Laboratory data

IrS2 (298 K) | measured | density 8.4 g/cm³